{"formula": "Mo (for Ta, 1193 to 1423 K)", "source": "measured", "activation energy of diffusion [eV]": 3.6}
{"formula": "RbCl (150 C to melting point, for Kr)", "source": "measured", "activation energy of diffusion [eV]": 1.6}